Laboratory data

| composition | band gap [eV], measured |
|---|---|
| CdTe (F-43m, film, zincblende, laser-annealed film, square-root photoresponse plot, photocurrent spectrum) | 1.43 |
| Ba3GeTeS4 (orthorhombic) | 2.5 |
| C (monolayer, graphene, epitaxial layer periodically bonded to SiC substrate, grown at 1360 C; not free-standing graphene, angle-resolved photoemission) | 0.5 |
| SrTiO3 (perovskite, approximate value) | 3.2 |
| InP | 1.42 |
| Pb3Nb4O13 | 2.95 |
| CdS (wurtzite) | 2.47 |
| SnO2 (P42/mnm, rutile, approximate, 0 K) | 3.7 |